Measured properties

Si (Fd-3m, diamond, enthalpy of atomisation at 298 K, 298 K) | experimental | cohesive energy 105 kcal/mol
Cs (latent heat of vaporization) | experimental | cohesive energy 19 kcal/mol
HgCl2 (298 K) | experimental | cohesive energy 126 kcal/mol
Co (corrected to 0 K, 0 K) | experimental | cohesive energy 105 kcal/mol
Co (heat of sublimation, 298 K) | experimental | cohesive energy 105 kcal/mol
Bi (standard enthalpy of formation of gaseous atoms) | experimental | cohesive energy 50 kcal/mol
PbCl2 (298 K) | experimental | cohesive energy 191 kcal/mol
Cd (heat of vaporization to atoms) | experimental | cohesive energy 27 kcal/mol